Reported measurements

compound	density (measured) [g/cm³]
NH4NO3 (P-421m, G0_9 tetragonal, stable 84.2 to 125.2 C)	1.6
Co (solid at melting point, 1768 K)	8.19
Ba(Er0.5Nb0.5)O3 (perovskite-type)	7
S (sulfur (mineral))	2.05
K2GeF6 (Fm-3m, cubic)	3.01
K	0.857
PuB2	12.674
BeAl2O4 (Pnma, chrysoberyl, Cr-doped (alexandrite))	3.69
Mn (I-43m, α, 298 K)	7.464
Be3Al2Si6O18 (beryl, flux-grown synthetic emerald with added iron oxide)	2.685
Ba(IO3)2(H2O) (monoclinic, 291 K)	4.657
NbC (face-centred cubic)	7.8
Y2Si2O7 (γ, theoretical (X-ray) density)	4.04
ZnFe2O4 (franklinite)	5.34
GaN (P63mc, wurtzite, theoretical (fully dense))	6.1
TlCl (298 K)	7.018
CdGd2S4 (I-43d, Th3P4 type)	5.76
Al2O3 (R-3c, ruby, Cr3+-doped laser crystal)	3.98
Ca(UO2)2(AsO4)2(H2O)8 (uranospinite)	3.45
ThO2	9.85
NaClO4	2.499
(ZrO2)0.88(Y2O3)0.12 (Fm-3m, cubic, typical composition, 12% yttria)	5.891
Co2S3 (cubic, 298 K)	4.8
Na3P (X-ray density)	1.75
Li3Mg3B2N5 (tetragonal)	1.9
Cr2Nb (Fd-3m, C15, 298 K)	7.7
Cu (solid at the melting point)	8.35
ZrC (theoretical (fully dense))	6.7
Mg2SiO4 (forsterite, 298 K)	3.228
KI (Fm-3m, NaCl structure, X-ray density, 298 K)	3.129
Hf (hcp, 293 K)	13.29
Ga2(SeO4)3 (R-3, powder, rhombohedral)	4.1